Values from experiment

SnSe2 (Sn 3d, clean surface, for Sn) by measurement -> core-level binding energy 486.2 eV
Fe80B20 (amorphous, film, 2p3/2, metallic component; CVD film containing about 20 at.% O and 8 at.% C, for Fe) by measurement -> core-level binding energy 706.8 eV
Rh (3s1/2, for Rh) by measurement -> core-level binding energy 627 eV
Zn (2s, for Zn) by measurement -> core-level binding energy 1196.7 eV
CsPbBr3 (Pnma, orthorhombic perovskite, 4f7/2, for Pb) by measurement -> core-level binding energy 137.6 eV
Cu23.2Zn13Sn12.7Se15S36.1 (powder, 3d5/2, argon-ion etched surface, for Sn) by measurement -> core-level binding energy 486.1 eV
NaF (2s, for Na) by measurement -> core-level binding energy 66.2 eV
Bi2Se3 (film, rhombohedral, 3d5/2, for Se) by measurement -> core-level binding energy 53.2 eV
Si3N4 (2p3/2, Si-N component, C1s reference 284.6 eV, for Si) by measurement -> core-level binding energy 101.6 eV
Li4SiO4 (O 1s, non-bridging oxygen, crystalline, C 1s at 284.8 eV, for O) by measurement -> core-level binding energy 531.4 eV
Nd (5s1/2, for Nd) by measurement -> core-level binding energy 38 eV
Fe3O4 (2p1/2, for Fe) by measurement -> core-level binding energy 724.1 eV
Sm0.05Sr0.95TiO3 (powder, perovskite, 1s, lattice oxygen component, C 1s at 284.6 eV, oxygen-deficient, for O) by measurement -> core-level binding energy 529.7 eV
LiNi0.77Co0.1Mn0.1Cr0.03O2 (2p3/2, fitted Cr3+ component, C 1s = 284.6 eV, for Cr) by measurement -> core-level binding energy 575.3 eV
Os (4f7/2, bulk metal, for Os) by measurement -> core-level binding energy 50.6 eV
Ag (3s, for Ag) by measurement -> core-level binding energy 717 eV
Sb2O5 (4d, for Sb) by measurement -> core-level binding energy 36.4 eV
Sb (3s, relative to valence band top, for Sb) by measurement -> core-level binding energy 944 eV
CdSe (4d, relative to valence-band maximum, for Cd) by measurement -> core-level binding energy 10.04 eV
BiOCl (P4/nmm, powder, tetragonal, 2p1/2, for Cl) by measurement -> core-level binding energy 199.93 eV
Mn (3s, relative to Fermi level, for Mn) by measurement -> core-level binding energy 82.3 eV
Ag (3d5/2, calibration reference relative to Fermi edge, for Ag, 298 K) by measurement -> core-level binding energy 368.28 eV
Li2O (O 1s, for O) by measurement -> core-level binding energy 528.9 eV
Bi2S3 (polycrystal, 4f5/2, matrix of sample with 0.25 wt% FeCoNi added, Cl-doped, for Bi) by measurement -> core-level binding energy 163.4 eV